Measured properties

In the laboratory, Ag0.51Pd0.49 (film, evaporated film annealed at 673 K, composition from X-ray fluorescence) shows a unit cell of a = 3.974 Å.

According to lab measurements, TlSmS2 (monoclinic, unique axis c) has a unit cell of a = 7.19 Å, b = 15.83 Å, c = 4.13 Å.

According to lab measurements, HfS1.5Se0.5 (P-3m1, CdI2 type) has a unit cell of a = 3.653 Å, c = 5.927 Å.

According to lab measurements, Ba2LiNpO6 (cubic ordered perovskite) has a unit cell of a = 8.367 Å.

In the laboratory, Sn2SI2 (β, orthorhombic) shows a unit cell of b = 25.334 Å.

In the laboratory, Gd2C3 (body-centred cubic) shows a unit cell of a = 8.322 Å.

In the laboratory, NiTe (P63/mmc, NiAs type) shows a unit cell of a = 3.97 Å.

In the laboratory, K3Sb (P63/mmc, α) shows a unit cell of a = 6.03 Å, c = 10.69 Å.

According to lab measurements, LaVO3 (orthorhombic perovskite, Pbnm, 298 K) has a unit cell of a = 5.547 Å, c = 7.851 Å.

In the laboratory, BaFe0.5Ta0.5O3 (perovskite, cubic or pseudocubic cell) shows a unit cell of a = 4.08 Å.

In the laboratory, (NH4)(VO)2(PO4)2(H2O)3 shows a unit cell of a = 6.967 Å, b = 17.663 Å, c = 8.93 Å.

According to lab measurements, Fe0.980S (pyrrhotite, defect niccolite) has a unit cell of a = 3.446 Å, c = 5.848 Å.

According to lab measurements, ZrSiO4 (I41/amd, zircon) has a unit cell of a = 6.616 Å.

According to lab measurements, YBa2Cu3O6.98 (orthorhombic I) has a unit cell of a = 3.82 Å.

In the laboratory, BN (P63/mmc, hexagonal, graphite-like (B12)) shows a unit cell of a = 2.51 Å, c = 6.69 Å.

According to lab measurements, La1.3Sr0.7Ca0.5Y0.5Cu2O5.95 (I4/mmm, ceramic, tetragonal 326 structure) has a unit cell of a = 3.817 Å, c = 19.584 Å.